[measured] Sb2S3 (black, 298 K): heat capacity = 28.6 cal/(mol K)
[measured] Hg2SO4 (273 to 307 K): heat capacity = 31 cal/(mol K)
[measured] Sn (grey tin, 273 K): heat capacity = 5.89 cal/(mol K)
[measured] CoS0.89 (293 K): heat capacity = 11.35 cal/(mol K)
[measured] Ca3MgSi2O8 (merwinite, 298 K): heat capacity = 60.291 cal/(mol K)
[measured] NbF5 (298 K): heat capacity = 32.2 cal/(mol K)
[measured] MgCl2(H2O)2 (298 K): heat capacity = 38.05 cal/(mol K)
[measured] Am (298.15 K): heat capacity = 6.178 cal/(mol K)
[measured] GdCl3 (298.15 K): heat capacity = 23.37 cal/(mol K)
[measured] Li2O (298 K): heat capacity = 13.38 cal/(mol K)
[measured] Eu (Im-3m, bcc, 298 K): heat capacity = 6.4 cal/(mol K)
[measured] Ca (298 K): heat capacity = 6.3 cal/(mol K)
[measured] U3O8 (mean over the temperature range, 276 to 314 K): heat capacity = 59.8 cal/(mol K)
[measured] AlF3 (α, 298 K): heat capacity = 17.951 cal/(mol K)
[measured] CaSO4(H2O)0.5 (β, 298 K): heat capacity = 29.6 cal/(mol K)
[measured] NdS (293 K): heat capacity = 11.454 cal/(mol K)
[measured] Bi2O3 (α, 298 K): heat capacity = 27.125 cal/(mol K)
[measured] Tl (α, 298.16 K): heat capacity = 6.29 cal/(mol K)
[measured] Ta (Im-3m, A2, 298 K): heat capacity = 6.08 cal/(mol K)
[measured] La (291 K): heat capacity = 6.2 cal/(mol K)
[measured] Gd (in region of a transition or heat effect, 298.15 K): heat capacity = 8.86 cal/(mol K)
[measured] ZrC0.96 (298.15 K): heat capacity = 9.02 cal/(mol K)
[measured] Ho (α, 298.15 K): heat capacity = 6.49 cal/(mol K)
[measured] KClO4 (298 K): heat capacity = 26.33 cal/(mol K)
[measured] Er2(SO4)3 (300 K): heat capacity = 64.8 cal/(mol K)
[measured] MnCl2 (291 K): heat capacity = 17.7 cal/(mol K)
[measured] Si (300 K): heat capacity = 4.796 cal/(mol K)
[measured] Th (298 K): heat capacity = 6 cal/(mol K)
[measured] SnSe (orthorhombic, 300 K): heat capacity = 12.7 cal/(mol K)
[measured] Cr (critically evaluated Cp, 298 K): heat capacity = 5.56 cal/(mol K)
[measured] NiO (295.94 K): heat capacity = 10.55 cal/(mol K)
[measured] UN1.73 (body-centred cubic, 298 K): heat capacity = 13.77 cal/(mol K)